{"formula": "CaZrO3 (perovskite, cubic or pseudocubic cell)", "source": "experimental", "unit cell": "a = 4 Å"}